Q: What standard entropy has been measured for ZnO (298.15 K)?
A: 43.93 J/(mol K).